Measured properties

In the laboratory, Al47Ni18Fe35 (bcc, ternary interdiffusion, main coefficient, Fe as solvent, solvent-fixed frame, for Ni, 1277 K) shows a diffusion coefficient of 1.6e-11 cm²/s. In the laboratory, Cu0.9938Zn0.0062 (polycrystal, for Cu, 1167 K) shows a diffusion coefficient of 2.81e-10 cm²/s. According to lab measurements, CoFe2O4 (self-diffusion, depends on oxygen pressure, for Fe, 1453 K) has a diffusion coefficient of 2.1e-11 cm²/s. According to lab measurements, Ni (dilute hydrogen, for H, 358 K) has a diffusion coefficient of 1.16e-08 cm²/s. According to lab measurements, Mo (polycrystal, volume diffusion, large-grained, for W, 2223 K) has a diffusion coefficient of 3.1e-11 cm²/s. In the laboratory, Ge (intrinsic carrier density (n = ni), for Sn, 1073 K) shows a diffusion coefficient of 1.5e-12 cm²/s. According to lab measurements, CdTe (below about 450 C, largely temperature independent, for In) has a diffusion coefficient of 2e-13 cm²/s. In the laboratory, Pb (initial concentration 1 at% Cd, for Cd, 525 K) shows a diffusion coefficient of 8.6e-10 cm²/s. In the laboratory, Si (for Tl, 1373 K) shows a diffusion coefficient of 8e-14 cm²/s. In the laboratory, SrTiO3 (for O, 1073 K) shows a diffusion coefficient of 6e-11 cm²/s. According to lab measurements, Pd0.18Au0.22Ag0.6 (partial (direct) coefficient in ternary alloy, Au as dependent component, for Ag, 1313 K) has a diffusion coefficient of 1.33e-09 cm²/s. According to lab measurements, Al (interdiffusion, 0.85 at.% Cu initially, for Cu, 730 K) has a diffusion coefficient of 8e-11 cm²/s.